Values from experiment

composition	bond length (lab-measured) [Å]
Li2Ca2P6O18(H2O)8 (P-1, shortest Li-O distance, Li(1) site, for Li-O)	2.032
FeSb2S4 (berthierite, shortest bond, first Sb site, for Sb-S)	2.48